Reported measurements

By experiment, one obtains for Te (direct) a band gap of 0.34 eV.

By experiment, one obtains for OsP4 (P21/c, powder, r, CdP4 type, thermal gap, twice the resistivity activation energy, resistivity vs temperature, 300 to 500 K) a band gap of 0.4 eV.

Measurements on ErMnO3 (hexagonal, approximate value) yield a band gap of 1.6 eV.

Measurements on Ga0.48Al0.52As (indirect, Schottky barrier photoresponse, 300 K) yield a band gap of 1.86 eV.

By experiment, one obtains for MnSi1.70 (higher manganese silicide, thermal gap from intrinsic conduction at 700-1000 C, intrinsic electrical conductivity) a band gap of 0.5 eV.

By experiment, one obtains for AlAs (indirect, 300 K) a band gap of 2.17 eV.

Measurements on Bi2CrO6 yield a band gap of 2.05 eV.

By experiment, one obtains for HfO2 a band gap of 5.8 eV.